When Au (293 K) is measured, the resistivity is 2.32 μΩ cm.